{"formula": "Fe2O3 (α, canted spins)", "source": "experimental", "magnetic order": "antiferromagnetic"}
{"formula": "Fe0.70Ni0.30", "source": "experimental", "magnetic order": "ferromagnetic"}